According to lab measurements, SiO2 (P42/mnm, stishovite) has a Young's modulus of 536.2 GPa.
According to lab measurements, Al87Fe6.7Gd6.3 (amorphous, annealed 5 min at 190 C) has a Young's modulus of 46 GPa.
According to lab measurements, Cu (polycrystal, coarse-grained, 298 K) has a Young's modulus of 124 GPa.
According to lab measurements, In has a Young's modulus of 11.51 GPa.
In the laboratory, Zr (P63/mmc, hcp) shows a Young's modulus of 94.08 GPa.
According to lab measurements, Cu0.530Ni0.470 (polycrystal, 298 K) has a Young's modulus of 162.4 GPa.
In the laboratory, Zr (grade 702, commercial purity, 298 K) shows a Young's modulus of 99.3 GPa.
In the laboratory, SiO2 (amorphous, fused quartz, 300 K) shows a Young's modulus of 72.395 GPa.
According to lab measurements, NiAl (Pm-3m, B2 (CsCl type), along [100]) has a Young's modulus of 95.1 GPa.
According to lab measurements, SiO2 (amorphous, 298 K) has a Young's modulus of 75 GPa.
According to lab measurements, Li0.12Na0.88Ta0.25Nb0.75O3 (ceramic, conventional ceramic, 84% R3c and 15% P21ma polymorphs) has a Young's modulus of 109.4 GPa.
According to lab measurements, Al2O3 (ceramic, hot pressed, 100% dense) has a Young's modulus of 396 GPa.
In the laboratory, Be (fibre, 127 um diameter) shows a Young's modulus of 310 GPa.
In the laboratory, Al (polycrystal, fcc, 99.6% Al, annealed or cold-rolled) shows a Young's modulus of 68.9 GPa.
In the laboratory, C (amorphous, film) shows a Young's modulus of 70.7 GPa.
According to lab measurements, Al2O3 (typical substrate material) has a Young's modulus of 359 GPa.
According to lab measurements, P2O5 (amorphous) has a Young's modulus of 31.4 GPa.
According to lab measurements, Ta (annealed) has a Young's modulus of 183 GPa.
According to lab measurements, Ti (hexagonal, approximate value, in the basal plane) has a Young's modulus of 99 GPa.
In the laboratory, Zr shows a Young's modulus of 90 GPa.
In the laboratory, B4C (ceramic, typical value) shows a Young's modulus of 448 GPa.
According to lab measurements, Si3N4 (ceramic, sintered with Y2O3 sintering aid, 298 K) has a Young's modulus of 275 GPa.
According to lab measurements, ZrB2 (ceramic, hot-pressed, inert atmosphere, several percent ZrC and ZrO2 impurity, softened by grain-boundary creep, 2273 K) has a Young's modulus of 100 GPa.
In the laboratory, B4C (ceramic, rhombohedral, 293 K) shows a Young's modulus of 460 GPa.